H2O (hexagonal ice, from Hill average of single-crystal elastic constants, elastic, 250 K) by measurement -> Debye temperature 285.9 K
In (Debye fit to heat capacity where Cv is about half the Dulong-Petit value, calorimetric) by measurement -> Debye temperature 129 K
Sr by measurement -> Debye temperature 147.15 K
W (moderate-temperature value) by measurement -> Debye temperature 310 K